According to lab measurements, AlBr3 (298 K) has a standard entropy of 184 J/(mol K).
According to lab measurements, PbO (litharge (red), 298.15 K) has a standard entropy of 66.5 J/(mol K).
In the laboratory, Ca2SiO4 (monoclinic) shows a standard entropy of 128 J/(mol K).
In the laboratory, Li2SeO4(H2O) (derived from Gibbs energy and enthalpy, 298.15 K) shows a standard entropy of 181.76 J/(mol K).
According to lab measurements, MgAl2O4 (Fd-3m, spinel, 298 K) has a standard entropy of 80.54 J/(mol K).
According to lab measurements, Zn3P2 (tetragonal, 298 K) has a standard entropy of 150.6 J/(mol K).
In the laboratory, SiO2 (cristobalite, 298 K) shows a standard entropy of 43.4 J/(mol K).
According to lab measurements, P (solid P4) has a standard entropy of 41.09 J/(mol K).